ZrSiO4 (I41/amd, zircon) by measurement -> refractive index 1.96
Be3Al2Si6O18 (at 589 nm, beryl (emerald), least principal value) by measurement -> refractive index 1.577